Measured properties

compound & method & diffusion prefactor D0 [cm²/s] \\
\hline
Zn (for Zn, in the basal plane, 473 to 688 K) & experiment & 0.39 \\
Pb (for Pb) & experiment & 0.89 \\
Tl2Se (polycrystal, for Tl, 423 to 573 K) & experiment & 0.0012 \\
SiC (for B) & experiment & 160 \\